| formula | magnetic order, measured |
|---|---|
| Ag0.33V2O5 (β) | antiferromagnetic |
| MnCO3 (R-3c, rhodochrosite, with weak ferromagnetism) | antiferromagnetic |
| Ni3S4 (polydymite) | ferrimagnetic |
| Ni (Fm-3m, fcc, about 99.8% pure, vacuum-melted) | ferromagnetic |
| TmAu (Pm-3m, CsCl) | antiferromagnetic |
| GdAuGa (Pnma, TiNiSi type) | antiferromagnetic |
| CuF2(H2O)2 (C2/m, 4.2 K) | antiferromagnetic |
| Fe3S4 (Fd-3m, greigite, inverse spinel) | ferrimagnetic |
| Mn5(OH)4(VO4)2 (reppiaite, canted) | antiferromagnetic |
| Ca3CoMnO6 (E-type up-up-down-down chains) | antiferromagnetic |
| Fe2O3 (R-3c, haematite (corundum structure), weak ferromagnetism in basal plane at room temperature) | antiferromagnetic |
| USb | antiferromagnetic |
| Mn (α-bcc) | antiferromagnetic |
| Pt2F6 (R-3, LiSbF6 type) | ferromagnetic |
| CoCO3 (canted, with weak ferromagnetic moment) | antiferromagnetic |
| Ba2Ni2Fe12O22 (Y-type) | ferrimagnetic |
| NaMnF4 (powder, weak ferromagnetism from canting) | antiferromagnetic |
| CeTiGe3 | ferromagnetic |
| NaV2O4 (calcium ferrite type, incommensurate spin-density wave most probable) | antiferromagnetic |
| Fe2P (trigonal) | ferromagnetic |
| K0.8Fe1.6Se2 (245-type, Fe-vacancy-ordered ThCr2Si2 type) | antiferromagnetic |
| FeCo2O4 (Fd-3m, spinel) | ferrimagnetic |
| Ba3NaIr2O9 (hexagonal perovskite) | antiferromagnetic |
| Tb0.803Pr0.197 (P63/mmc, hcp, 4.2 K) | ferromagnetic |
| MnO2 (helical) | antiferromagnetic |
| Ni3Mn (atomically ordered by long anneal at 450 C) | ferromagnetic |
| UPt3 (weak small-moment order, coexists with superconductivity) | antiferromagnetic |
| Ce3Al | antiferromagnetic |
| FeS (NiAs-type) | antiferromagnetic |
| PuRh3 (Pm-3m, polycrystal, AuCu3 type) | antiferromagnetic |
| TbH2 (β, CaF2 type) | antiferromagnetic |
| TmMnO3 (orthorhombic, collinear E-type) | antiferromagnetic |